formula & method & longitudinal speed of sound [km/s] \\
\hline
Al2O3 (R-3c, polycrystal, corundum, 298 K) & experiment & 10.845 \\
Pt (quasi-isotropic, 298 K) & experiment & 4.131 \\
LiIn (along [100], 293 K) & experiment & 3.29 \\
SiO2 (amorphous, fused silica) & experiment & 5.96 \\
CoO (293 K) & experiment & 6.56 \\
Bi12SiO20 (I23, cubic, along [001]) & experiment & 3.7 \\
NaBrO3 (cubic, Hill average of single-crystal constants, adiabatic, 298 K) & experiment & 3.954 \\
Ni (quasi-isotropic, 298 K) & experiment & 5.744 \\
NaF (298 K) & experiment & 5.67 \\
MgSiO3 (perovskite, 298 K) & experiment & 11.1 \\
ZnS (F-43m, β, along [110]) & experiment & 5.51 \\
ZnS (along [111], 300 K) & experiment & 5.74 \\
BN (F-43m, cubic, along [100]) & experiment & 15.4 \\
Ho (298 K) & experiment & 3.04 \\
Al2O3 (R-3c, α, along c) & experiment & 11.15 \\
SiO2 (quartz, X-cut, thickness mode, along a) & experiment & 5.72 \\
LiNbO3 (along 36° Y) & experiment & 7.4 \\
Al0.8Cr1.2O3 (R-3c, polycrystal, α-corundum structure) & experiment & 9.33 \\
CaCO3 (calcite, isotropic polycrystalline average) & experiment & 6.64 \\
RbCl (Fm-3m, rock salt, Hill average of single-crystal elastic constants, 298 K) & experiment & 3.074 \\
Si & experiment & 9.05 \\
NaBr (Fm-3m, rock salt, Hill average of single-crystal elastic constants, 300 K) & experiment & 3.33 \\
W (along [110], 293 K) & experiment & 5.15 \\
C60 (fcc) & experiment & 3.6 \\